Experimental results

## HfB2 (hexagonal)
Measured results
unit cell: a = 3.14 Å

## Fe11.9Mn5.1Gd2 (R-3m, powder, Th2Zn17 type)
Measured results
unit cell: a = 8.54 Å, c = 12.45 Å

## RhSi (P213, B20)
Measured results
unit cell: a = 4.67 Å

## Mn3P (I-4, Fe3P type)
Measured results
unit cell: a = 9.18 Å

## FeYb2S4 (Fd-3m, spinel)
Measured results
unit cell: a = 10.84 Å

## KH3(SeO3)2
Measured results
unit cell: b = 6.21 Å, c = 6.26 Å

## Ni2PSn (powder, T5, Ni2PSn type)
Measured results
unit cell: b = 3.59 Å

## Ag2In2SiSe6
Measured results
unit cell: a = 12.67 Å, b = 7.46 Å, c = 12.61 Å